In the laboratory, ZrH1.85 (polycrystal, 293 K) shows a linear thermal expansion coefficient of 6 10⁻⁶/K. According to lab measurements, Y3Al5O12 (Ia-3d, garnet, Nd-doped) has a linear thermal expansion coefficient of 8 10⁻⁶/K. In the laboratory, YPO4 (I41/amd, zircon, along a, 293 to 793 K) shows a linear thermal expansion coefficient of 5 10⁻⁶/K. In the laboratory, Zr (polycrystal, commercially pure, 99.2% Zr+Hf, up to 4.5 wt% Hf) shows a linear thermal expansion coefficient of 5.89 10⁻⁶/K. In the laboratory, Sn (I41/amd, β, along a) shows a linear thermal expansion coefficient of 16.5 10⁻⁶/K. According to lab measurements, BeO (1273 K) has a linear thermal expansion coefficient of 11.3 10⁻⁶/K. In the laboratory, Y2O3 (293 K) shows a linear thermal expansion coefficient of 7.3 10⁻⁶/K. According to lab measurements, TiC0.62 (298 to 1273 K) has a linear thermal expansion coefficient of 8.58 10⁻⁶/K.